Laboratory data

TiSe2 (P-3m1, CdI2 type) was studied experimentally, and its unit cell equals a = 3.535 Å.
TiO2 (P42/mnm, rutile) was studied experimentally, and its unit cell equals a = 4.594 Å, c = 2.962 Å.
As measured, Na85Ga85Si107O384 (Fd-3m, powder, faujasite) is found to have a unit cell of a = 25.239 Å.
As measured, Nb44Ni6Al36C14 (Fd-3m, eta (filled Ti2Ni type)) is found to have a unit cell of a = 11.73 Å.
Gd(OH)3 (hexagonal) was studied experimentally, and its unit cell equals a = 6.3 Å, c = 3.61 Å.
As measured, Mn(OH)2 (P-3m1, CdI2 type) is found to have a unit cell of a = 3.35 Å.
Sr(Cr0.67Re0.33)O3 ((NH4)3FeF6 type) was studied experimentally, and its unit cell equals a = 8.01 Å.
NiO (Fm-3m, rock salt) was studied experimentally, and its unit cell equals a = 4.181 Å.
As measured, NbH (β) is found to have a unit cell of a = 3.43 Å.
Fe4Be3(SiO4)3Se (cubic) was studied experimentally, and its unit cell equals a = 8.284 Å.
As measured, K4GeSe4 (cubic, 203 K) is found to have a unit cell of a = 13.189 Å.
Pr (α, hexagonal, 298 K) was studied experimentally, and its unit cell equals a = 3.672 Å, c = 11.835 Å.